Experiment gives Gd3Ga3Al2O12 (Ia-3d) a unit cell of a = 12.231 Å. Experiment gives HgBa2Ca3Cu4O10 (Hg-1234, annealed in 2000 bar oxygen at 300 C, optimally doped) a unit cell of a = 3.851 Å, c = 19.011 Å. Experiment gives Na2NiInF7 (orthorhombic weberite type, Pmnb, 298 K) a unit cell of a = 7.356 Å, b = 10.334 Å, c = 7.523 Å. Experiment gives BaZrO3 (Pm-3m, cubic perovskite) a unit cell of a = 4.182 Å.